Experimental results

compound, source, bulk modulus [GPa]
AgCl (face centered cubic), experimental, 44.04
"MgZn2 (P63/mmc, C14)", experimental, 59.4
"KF (Fm-3m, rock salt, adiabatic, from single-crystal constants, 300 K)", experimental, 32.27
V2O5, experimental, 50
Ge, experimental, 76.53
"As4S3 (dimorphite, isothermal)", experimental, 17
"SiO2 (amorphous, 298 K)", experimental, 36.05
Ag, experimental, 100
"GaAs (F-43m, zincblende)", experimental, 75.4
"ZnSiO3 (ilmenite, K' assumed 4)", experimental, 216
NaF, experimental, 51.43
CdTiO3, experimental, 214
"SmS (semiconducting phase, below the 6.5 kbar valence transition)", experimental, 47.5
W (isothermal), experimental, 317
Y, experimental, 45.5
"Cu (polycrystal, recrystallised electrolytic copper, 293 K)", experimental, 139
InSb (293 K), experimental, 46.6
LiF (300 K), experimental, 70
"Mg2SiO4 (forsterite, 298 K)", experimental, 128.5
"SiO2 (P42/mnm, stishovite, isothermal, K' fixed at 7.0, 298 K)", experimental, 285
"GaP (F-43m, zincblende)", experimental, 88.7
"Mg2SiO4 (forsterite (olivine), adiabatic)", experimental, 128.7
Ni (magnetically saturated), experimental, 190
"Al2SiO5 (P-1, powder, kyanite, isothermal, pressure derivative fixed at 4, 298 K)", experimental, 183